Laboratory data

[experimental] LiNbO3 (indirect, 298 K): band gap = 3.3 eV
[experimental] AgI: band gap = 2.82 eV
[experimental] AlSb (indirect, 0 K): band gap = 1.68 eV
[experimental] Bi2MoO6: band gap = 2.8 eV